Reported measurements

formula & method & diffusion prefactor D0 [cm²/s] \\
\hline
Zr (α, for Zr) & experiment & 0.059 \\
Al2O3 (for Al) & experiment & 28 \\
NaAlSi3O8 (albite, 18O tracer, for O) & experiment & 2.3e-09 \\
Fe (γ, for N) & experiment & 0.019 \\
Sn (tetragonal, for Sn, in the basal plane, 423 to 496 K) & experiment & 10.7 \\
Fe (chemical diffusion, at 0 at.% Sb, for Sb, 1053 to 1223 K) & experiment & 2600 \\
Cu0.525Zn0.475 (Im-3m, β, A2 bcc, 47-48 at% Zn, disordered, for Cu, 770 to 1090 K) & experiment & 0.011 \\
Li (polycrystal, for Cu, 324 to 393 K) & experiment & 0.47 \\
Si (for In, 1453 to 1662 K) & experiment & 0.785 \\
Au (polycrystal, for Sn, 970 to 1268 K) & experiment & 0.0412 \\
Fe (for W, 973 to 1173 K) & experiment & 69 \\
SiO2 (amorphous, film, thermally grown oxide on silicon, for P) & experiment & 3.9e-12 \\
Si (high-temperature regime, for Ge, 1303 to 1575 K) & experiment & 2500 \\
Si (intrinsic, inert ambient, for B) & experiment & 24 \\
Co (chemical diffusion, 0-5 at% W, for W, 1373 to 1573 K) & experiment & 0.008 \\
Ag (for Pd, 1008 to 1212 K) & experiment & 9.57 \\
Si (vacancy diffusion, for Al) & experiment & 8 \\
Ge (unstrained, for Ge) & experiment & 13.6 \\
U (γ, chemical diffusion, dilute Ba, for Ba, 1123 to 1313 K) & experiment & 0.112 \\
Si (polycrystal, substitutional dopant, for Al) & experiment & 2.61 \\
Fe (polycrystal, for Fe, 1258 to 1578 K) & experiment & 0.72 \\
Tl (hcp, for Au, in the basal plane, 363 to 493 K) & experiment & 0.00053 \\
Ti (polycrystal, β, high-energy term of two-exponential fit, for Ta, 1187 to 1873 K) & experiment & 13 \\
Pb (for Ag) & experiment & 0.075 \\